formula & method & Seebeck coefficient [μV/K] \\
\hline
Mg2Sn0.685Si0.3Sb0.015 (polycrystal, 2.2e+20 carriers per cm³, n-type, Sb-doped, hot-pressed) & experiment & -132 \\
Ru (100 K) & experiment & 0.3 \\
Rh (253 K) & experiment & 1.7 \\
Zr (polycrystal, 300 K) & experiment & 9 \\
Ge0.3Si0.7 (1.5e+20 carriers per cm³, n-type, P-doped, 573 K) & experiment & -176 \\
Co2TiSi (300 K) & experiment & -27 \\
Sb2Te3 (film, 1.4e+20 carriers per cm³, p-type, in film plane, nanocrystalline sputtered, 316 K) & experiment & 188 \\
Ba8Ga16Si30 (8.7e+20 carriers per cm³, 298 K) & experiment & -47 \\
(Sr2CoO3)(CoO2)1.80 (misfit layered, 298 K) & experiment & 110 \\
Sr2ScCo0.5Fe0.5PO3 (298 K) & experiment & -0.6 \\
Ti3O (800 K) & experiment & -9 \\
C (graphite, recrystallized pyrolytic graphite, type AB, along c, 298 K) & experiment & -0.07 \\